## FeO(OH) (at 589 nm, lepidocrocite (γ), least principal value)
Lab-measured results
refractive index: 1.94

## (NH4)2SO3(H2O) (at 589 nm)
Lab-measured results
refractive index: 1.515

## Na0.25K0.51Mg2.98Ca0.99Fe1.20Al7.25Si27.50O72(H2O)23.12 (at 589 nm, ferrierite, natural sample, analysed composition, least principal value)
Lab-measured results
refractive index: 1.488

## Na3AlF6 (film, cryolite, visible)
Lab-measured results
refractive index: 1.35

## KH2PO4 (at 1000 nm, tetragonal, along c, 298 K)
Lab-measured results
refractive index: 1.4606

## InP (near band-gap wavelength)
Lab-measured results
refractive index: 3.41

## (NH4)3H(SO4)2 (at 589 nm, letovicite, artificial, greatest principal value)
Lab-measured results
refractive index: 1.526

## CuO (at 589 nm, tenorite, monoclinic, middle principal value)
Lab-measured results
refractive index: 2.63